Q: What diffusion prefactor D0 has been measured for Mo (chemical diffusion, 0-10 at% Zr, for Zr, 1923 to 2108 K)?
A: 1.6 cm²/s.

Task: give the experimental result for Ag0.725Cd0.275 (for Cd, 799 to 1068 K).
Answer: diffusion prefactor D0 0.25 cm²/s

Task: give the experimental result for Fe (α, chemical diffusion, 3-12 at% Si, ferromagnetic state, for Si, 673 to 873 K).
Answer: diffusion prefactor D0 500 cm²/s

Task: give the experimental result for Li (polycrystal, 92.5% purity, for Au, 320 to 426 K).
Answer: diffusion prefactor D0 0.21 cm²/s

Task: give the experimental result for Fe (Fm-3m, γ (fcc), self-diffusion, pure Fe, for Fe).
Answer: diffusion prefactor D0 1.3 cm²/s

Task: give the experimental result for Ni0.677Cr0.323 (for Ni, 1313 to 1548 K).
Answer: diffusion prefactor D0 2.9 cm²/s

Task: give the experimental result for Co0.3Ni0.7 (intrinsic diffusion in concentration gradient, for Ni, 1263 to 1423 K).
Answer: diffusion prefactor D0 1 cm²/s

Task: give the experimental result for BeO (same value parallel and perpendicular to c, for Be, 1773 to 2273 K).
Answer: diffusion prefactor D0 5.8e-05 cm²/s